Values from experiment

compound	formation enthalpy (measured) [kcal/mol]
Ni(OH)2 (298 K)	-128.6